Values from experiment

By experiment, one obtains for YbBa2Cu3O7 (orthorhombic) a unit cell of a = 3.83 Å.
Measurements on Co2HfAl (Heusler) yield a unit cell of a = 6.04 Å.